Q: What optical gap has been measured for ZnS (film, cubic, layer in ZnS/ZnO bilayer, optical transmission)?
A: 3.69 eV.

Q: What optical gap has been measured for Re6Se8Cl2 (indirect, exfoliated multilayer flakes)?
A: 1.48 eV.

Task: give the experimental result for Zn0.95Co0.05O (P63mc, film, wurtzite, direct, transmittance spectrum fit).
Answer: optical gap 3.05 eV

Task: give the experimental result for Si0.42Ge0.58 (amorphous, film, hydrogenated (a-Si1-xGex:H)).
Answer: optical gap 1.25 eV

Task: give the experimental result for LiF (film, threshold electron energy for onset of energy loss, coincides with optical absorption edge, electron reflection drop).
Answer: optical gap 11.5 eV

Q: What optical gap has been measured for Ag8GeTe6 (absorption edge, 295 K)?
A: 0.47 eV.

Task: give the experimental result for PbSe(CdSe)0.03 (n-type, Sb-doped, nominal PbSe-3%CdSe, FTIR absorption, 300 K).
Answer: optical gap 0.32 eV

Q: What optical gap has been measured for SrNbO2N (perovskite)?
A: 1.8 eV.

Task: give the experimental result for Zn(OH)F (direct transition assumed in Tauc analysis, UV-Vis Tauc plot, 298 K).
Answer: optical gap 3.6 eV

Q: What optical gap has been measured for CuSbSe2 (orthorhombic)?
A: 1.05 eV.

Q: What optical gap has been measured for AgGaGe4Se10 (300 K)?
A: 2.19 eV.

Task: give the experimental result for ZnO (P63mc, film, wurtzite, direct, sol-gel spin-coated, 202 nm thick, Tauc plot).
Answer: optical gap 3.2 eV

Q: What optical gap has been measured for As (amorphous, film, sputtered film, optical absorption extrapolation, 298 K)?
A: 1.1 eV.

Task: give the experimental result for Ga2O3 (R-3c, film, α (corundum), direct transition assumed in fit, optical transmission).
Answer: optical gap 5.15 eV

Q: What optical gap has been measured for GaP?
A: 2.27 eV.

Q: What optical gap has been measured for GaTe (film, linearly extrapolated to 0 K, optical absorption edge, 0 K)?
A: 1.52 eV.

Task: give the experimental result for In2O3 (optical absorption, 300 K).
Answer: optical gap 2.9 eV

Q: What optical gap has been measured for KCl (mostly optical values, may exceed electronic gap)?
A: 7.0 eV.

Task: give the experimental result for WO3 (δ, fundamental absorption edge, slightly reduced WO3-x with x < 0.001).
Answer: optical gap 2.77 eV

Q: What optical gap has been measured for Ga2O3 (R-3c, film, α, corundum, direct transition assumed in Tauc fit, optical transmittance)?
A: 5.15 eV.

Task: give the experimental result for CdS (film, as-deposited by chemical bath, mixed cubic and hexagonal phases, UV-vis absorption).
Answer: optical gap 2.38 eV

Task: give the experimental result for In2O3 (Ia-3, film, bixbyite, Sn-doped (ITO), 5% Sn/In in precursor solution, degenerate, includes 0.48 eV Burstein-Moss shift, optical transmission, 298 K).
Answer: optical gap 4.2 eV

Q: What optical gap has been measured for GaAs (amorphous, film, hydrogenated, RF sputtered, 20% hydrogen partial pressure, optical absorption, 298 K)?
A: 1.41 eV.

Q: What optical gap has been measured for PtSb2 (indirect, approximate, 300 K)?
A: 0.1 eV.